Values from experiment

Q: What density has been measured for MnO (298 K)?
A: 5.4 g/cm³.

Q: What density has been measured for CaF2 (Fm-3m, fluorite, colourless synthetic crystal, possibly In-doped)?
A: 3.2 g/cm³.

Task: give the experimental result for La2LiGe6 (C2/m, La2AlGe6 type, X-ray density).
Answer: density 6.1 g/cm³

Task: give the experimental result for GaAs (chromium-compensated).
Answer: density 5.3 g/cm³

Task: give the experimental result for Cr (Im-3m, bcc (A2), 293 K).
Answer: density 7.2 g/cm³

Q: What density has been measured for Al (printed as specific gravity, 293 K)?
A: 2.7 g/cm³.

Task: give the experimental result for P2O5 (amorphous, glass, 78 K).
Answer: density 2.4 g/cm³

Q: What density has been measured for MgSiO3 (enstatite (orthorhombic), theoretical (X-ray) density)?
A: 3.2 g/cm³.

Task: give the experimental result for Mg (at STP).
Answer: density 1.7 g/cm³

Task: give the experimental result for Cu2O (cuprite, mineral, specific gravity).
Answer: density 6.1 g/cm³

Q: What density has been measured for CaB2Si2O8 (danburite, natural mineral, specific gravity)?
A: 3 g/cm³.

Task: give the experimental result for K2Cr2O7.
Answer: density 2.7 g/cm³

Task: give the experimental result for Na2CaAl4Si10O28(H2O)20 (faujasite, specific gravity of mineral).
Answer: density 1.9 g/cm³

Task: give the experimental result for Zn3(AsO4)2(H2O)8 (C2/m, köttigite, calculated from X-ray cell).
Answer: density 3.2 g/cm³

Q: What density has been measured for Ta2O5 (298 K)?
A: 7.9 g/cm³.

Q: What density has been measured for Li2TiO3 (ceramic, β, biphasic sample, nominal 20 mol% Li2TiO3 in Li4SiO4)?
A: 3.4 g/cm³.

Q: What density has been measured for LiH (approximate, 293 K)?
A: 0.77 g/cm³.

Q: What density has been measured for MgAl2O4 (Fd-3m, spinel, specific gravity, natural mineral)?
A: 3.6 g/cm³.

Task: give the experimental result for MnO(OH) (manganite).
Answer: density 4.3 g/cm³

Q: What density has been measured for CeSCl (Pbca, powder, orthorhombic, α-CeSI type, X-ray density)?
A: 4.3 g/cm³.

Q: What density has been measured for Si3N4 (ceramic, hot-pressed, purity above 95%)?
A: 3.2 g/cm³.

Task: give the experimental result for Ca5Si2O7(CO3)2 (P21/c, tilleyite, from unit cell).
Answer: density 2.9 g/cm³

Task: give the experimental result for Cs2Fe(SO4)2(H2O)6 (monoclinic, 293 K).
Answer: density 2.8 g/cm³

Task: give the experimental result for TiSi.
Answer: density 4.3 g/cm³